[measured] CuCl (from emission band temperature shift): electron mass = 0.5 m_e
[measured] InP (conduction band edge at Gamma, liquid-helium temperature): electron mass = 0.077 m_e
[measured] C (Fd-3m, diamond, longitudinal): electron mass = 1.6 m_e
[measured] SiC (X-point minimum, n-type, photon energy 3.15 meV, transverse): electron mass = 0.25 m_e
[measured] InAs (extrapolated to zero magnetic field from 10-60 kG, 78 K): electron mass = 0.023 m_e
[measured] InSb (2.8e+18 carriers per cm³, n-type, heavily doped, at Fermi level): electron mass = 0.04 m_e
[measured] GaAs (at the bottom of the conduction band): electron mass = 0.067 m_e
[measured] TlBr (polaron mass, at 5 K or lower, 5 K): electron mass = 0.53 m_e
[measured] Ge (averaged mass): electron mass = 0.22 m_e
[measured] ZnSe: electron mass = 0.13 m_e
[measured] Ar (solid, from Wannier series of CH3I impurity): electron mass = 0.45 m_e
[measured] PbSe (Fm-3m, rock-salt, density-of-states, 300 K): electron mass = 0.06 m_e
[measured] Cd3As2 (amorphous, film, 2.3e+18 carriers per cm³, cyclotron mass, low temperature): electron mass = 0.045 m_e
[measured] HgS (F-43m, β): electron mass = 0.028 m_e
[measured] AlAs (cubic, transverse, 4.2 K): electron mass = 0.19 m_e
[measured] SnO2 (directional mass, in the basal plane): electron mass = 0.3 m_e
[measured] Ne (solid, from Wannier series of Xe impurity): electron mass = 0.5 m_e
[measured] InAs (optical value): electron mass = 0.027 m_e
[measured] PbS (density-of-states, approximate): electron mass = 0.2 m_e
[measured] Cu2O: electron mass = 0.99 m_e
[measured] Si (longitudinal, 4.2 K): electron mass = 0.92 m_e
[measured] InP (4.2 K): electron mass = 0.076 m_e
[measured] InN: electron mass = 0.08 m_e
[measured] CdSe (P63mc, wurtzite): electron mass = 0.12 m_e
[measured] Si (conductivity average): electron mass = 0.26 m_e
[measured] InP (band-edge, 77 K): electron mass = 0.081 m_e
[measured] ZnO (2e+18 carriers per cm³, hexagonal, along c): electron mass = 0.22 m_e
[measured] GaN (approximate): electron mass = 0.22 m_e
[measured] PbSe (band curvature mass, longitudinal, 298 K): electron mass = 0.085 m_e
[measured] InSb (F-43m, 4.6e+13 carriers per cm³, zincblende, 4.2 K): electron mass = 0.014 m_e
[measured] ZnO (average over directions if wurtzite): electron mass = 0.26 m_e
[measured] ZnO (n-type, approximate value): electron mass = 0.27 m_e